Measured properties

- InSb (F-43m, zincblende, 4 K): electronic permittivity (lab-measured) 15.7
- AlN (film, hexagonal, single-oscillator extrapolation of index, polycrystalline film laser-deposited in vacuum): electronic permittivity (lab-measured) 4.41
- AgI (F-43m): electronic permittivity (lab-measured) 4.1
- KI (Fm-3m, NaCl type): electronic permittivity (lab-measured) 2.69
- BaF2: electronic permittivity (lab-measured) 2.16
- RbCl (Fm-3m, rock-salt, square of optical refractive index): electronic permittivity (lab-measured) 2.19
- ZnSe (F-43m, zinc blende): electronic permittivity (lab-measured) 5.75
- Al0.24Ga0.76N (film, along c): electronic permittivity (lab-measured) 4.5
- CdS (P63mc, wurtzite, in the basal plane): electronic permittivity (lab-measured) 5.32
- RbF: electronic permittivity (lab-measured) 1.94
- HgSe (F-43m, zincblende): electronic permittivity (lab-measured) 21
- PbS (298 K): electronic permittivity (lab-measured) 16.8
- TiO2 (I41/amd, anatase, from square of refractive index): electronic permittivity (lab-measured) 6.25
- Al0.2Ga0.8N (film, along c): electronic permittivity (lab-measured) 4.65
- GaSe (optical dielectric constant): electronic permittivity (lab-measured) 7
- SnTe (5e+19 carriers per cm³, p-type, 300 K): electronic permittivity (lab-measured) 50